Task: give the experimental result for Ca3MgSi2O8 (merwinite, 298 K).
Answer: heat capacity 60.291 cal/(mol K)

Task: give the experimental result for Ca10(PO4)6(OH)2 (hydroxyapatite, wet-chemical sample calcined at 1100 C, 298.15 K).
Answer: heat capacity 180.16 cal/(mol K)

Q: What heat capacity has been measured for Mo (298 K)?
A: 6 cal/(mol K).

Q: What heat capacity has been measured for NH4HF2 (solid, 298 K)?
A: 25.5 cal/(mol K).

Task: give the experimental result for ZnSO4(H2O)7 (273 to 307 K).
Answer: heat capacity 100.2 cal/(mol K)

Task: give the experimental result for Nd2Se3 (298 K).
Answer: heat capacity 31.1 cal/(mol K)

Q: What heat capacity has been measured for Zn2TiO4 (298 K)?
A: 32.821 cal/(mol K).

Task: give the experimental result for CoS0.89 (298 K).
Answer: heat capacity 10.726 cal/(mol K)